Reported measurements

Sm2Fe17N3 (Sm2Fe17N3 type, total K1) by measurement -> magnetic anisotropy constant 8.6 MJ/m³
Fe2O3 (γ, spinel type) by measurement -> magnetic anisotropy constant -0.005 MJ/m³
Fe3O4 (Fd-3m, spinel, K1, approximate maximum negative value, 220 K) by measurement -> magnetic anisotropy constant -0.015 MJ/m³
Sm0.5Y0.5FeO3 (orthorhombic perovskite, uniaxial perpendicular anisotropy Ku, 293 K) by measurement -> magnetic anisotropy constant 0.0017 MJ/m³